Values from experiment

| formula | superconducting temperature [K], measured |
|---|---|
| Bi2Sr2CaCu2O8 (film, 2212, zero resistance, almost single-phase, c-axis textured, annealed) | 82 |